Measured properties

- Cd (298 K): standard entropy (experimental) 51.67 J/(mol K)
- Sb2O3 (Fd-3m, senarmontite, 298 K): standard entropy (experimental) 110.45 J/(mol K)
- Sb2O3 (β, cubic): standard entropy (experimental) 132 J/(mol K)
- SiO2 (coesite, 298 K): standard entropy (experimental) 39.4 J/(mol K)
- NbC0.98 (disordered carbon vacancies, 298.18 K): standard entropy (experimental) 34.77 J/(mol K)
- Ta (Im-3m, bcc, 298 K): standard entropy (experimental) 41.51 J/(mol K)
- V2O3 (karelianite, 298 K): standard entropy (experimental) 98.07 J/(mol K)
- CaB2O4 (298 K): standard entropy (experimental) 105.9 J/(mol K)
- MoS2 (hexagonal, 298 K): standard entropy (experimental) 66 J/(mol K)
- Al2SiO5 (andalusite, 298 K): standard entropy (experimental) 99.4 J/(mol K)
- Mo2B (tetragonal, 298 K): standard entropy (experimental) 52.6 J/(mol K)
- CoSeO3(H2O)2 (298 K): standard entropy (experimental) 245.1 J/(mol K)